{"formula": "Co0.5Fe0.5Rh2S4 (Fd-3m, spinel)", "source": "measured", "unit cell": "a = 9.85 Å"}
{"formula": "PbBi2S4 (galenobismutite, orthorhombic)", "source": "measured", "unit cell": "b = 14.569 Å"}
{"formula": "Al(OH)3 (gibbsite)", "source": "measured", "unit cell": "a = 8.684 Å, b = 5.078 Å, c = 9.736 Å"}
{"formula": "NdRu4B4 (I41/acd, LuRu4B4 type)", "source": "measured", "unit cell": "a = 7.502 Å, c = 15.053 Å"}
{"formula": "Al14Li6Mn21O42(OH)42 (P31, lithiophorite)", "source": "measured", "unit cell": "a = 13.37 Å, c = 28.2 Å"}
{"formula": "Fe(OH)2 (P-3m1, brucite type)", "source": "measured", "unit cell": "a = 3.24 Å"}
{"formula": "SrS2O6(H2O)4 (hexagonal)", "source": "measured", "unit cell": "c = 19.28 Å"}
{"formula": "YBa2Cu3O6.65 (film, c-oriented on MgO, oxygen content inferred from c)", "source": "measured", "unit cell": "c = 11.74 Å"}
{"formula": "ZnO (P63mc, powder, wurtzite, doped with 0.5 mol% Eu)", "source": "measured", "unit cell": "a = 3.258 Å, c = 5.208 Å"}
{"formula": "Zn2Sn0.3Ti0.7O4 (Fd-3m, spinel)", "source": "measured", "unit cell": "a = 8.527 Å"}
{"formula": "K2RbC60 (fcc)", "source": "measured", "unit cell": "a = 14.267 Å"}
{"formula": "Se (selenium structure, hexagonal)", "source": "measured", "unit cell": "a = 4.34 Å"}